Measured properties

composition, source, melting point [K]
"ZnSnAs2 (I-42d, chalcopyrite)", experimental, 1050
SiO2 (cristobalite I), experimental, 2000
Zr2Be17 (rhombohedral), experimental, 2260
Rb, experimental, 313
WC, experimental, 3130
Gd, experimental, 1590
Fe (Armco iron), experimental, 1810
Li2O, experimental, 1710